- MgCl2(H2O)6 (bischofite): melting point (measured) 118 °C
- ZrO2 (cubic): melting point (measured) 2700 °C
- Ir (fcc): melting point (measured) 2450 °C
- Cu2GeSe3 (I-42d, chalcopyrite): melting point (measured) 788 °C
- MnP (orthorhombic): melting point (measured) 1150 °C
- Pt0.848Ir0.152 (solidus temperature): melting point (measured) 1790 °C
- Pd9Si2 (incongruent (peritectic)): melting point (measured) 823 °C
- U0.898Zr0.102Al2 (Fd-3m, MgCu2 type (C15), solidus): melting point (measured) 1590 °C
- TiO2: melting point (measured) 1850 °C
- Xe (solid): melting point (measured) -112 °C
- Ho2O3: melting point (measured) 2370 °C
- ZnCu (incongruent): melting point (measured) 905 °C
- Nb3Si (incongruent (peritectic, to Nb5Si3 + liquid)): melting point (measured) 1920 °C
- OsO4 (white): melting point (measured) 40 °C
- Pm2O3: melting point (measured) 2320 °C
- Cu (polycrystal, wrought, oxygen-free, 99.99+% purity): melting point (measured) 1080 °C